When LiF (cubic, 298 K) is measured, the formation enthalpy is -612 kJ/mol. Researchers measured CaCN2 (298 K) and found that its formation enthalpy is -352 kJ/mol. When KNa2 (P63/mmc, C14) is measured, the formation enthalpy is -3 kJ/mol. Researchers measured TiO2 (I41/amd, anatase, 298.15 K) and found that its formation enthalpy is -939 kJ/mol.